Reported measurements

| formula | Debye temperature [K], measured |
|---|---|
| Cr2AlC (211 MAX phase, calorimetric) | 648 |
| Tb (low-temperature limit, calorimetric) | 176 |
| Cu0.55Ti0.45 (amorphous, melt-spun ribbon, from low-temperature T^3 term, calorimetric) | 321 |
| Rh (Fm-3m, fcc, 298 K) | 350 |
| ReO3 (cubic, from Hill average of single-crystal elastic constants, elastic, 354 K) | 607.4 |
| NaCl (halite, from room-temperature elastic moduli, elastic, 298 K) | 302 |
| NbC (per gram-atom of alloy, elastic) | 742 |
| Ni (Debye fit near T = 0.3 theta, calorimetric) | 440 |
| Cu (calculated from measured sound velocities, elastic) | 345 |
| Mg (low-temperature limit, calorimetric) | 406 |
| NbC0.964 | 740 |
| LiF (calorimetric) | 740 |
| Cs (fit at T near theta/2, calorimetric) | 45 |
| HgI2 (tetragonal, Hill average of single-crystal elastic constants, elastic, 293 K) | 94 |
| Pt (Debye fit to heat capacity where Cv is about half the Dulong-Petit value, calorimetric) | 230 |
| Pr (hexagonal, determined at low temperature) | 152 |
| Ca (from specific heat at very low temperatures, calorimetric) | 229 |
| Cu (low-temperature limit, calorimetric) | 344.5 |
| Ti0.706V0.294 (Im-3m, β (bcc), from VRH-averaged elastic constants, elastic) | 328 |
| V3Ir (A15) | 460 |
| Fe (Im-3m, bcc, low-temperature limit, calorimetric, 0 K) | 479 |
| Pr (hex, low-temperature value) | 152 |
| Ag (value at 0 K, elastic) | 226 |
| NaCl (near absolute zero) | 320 |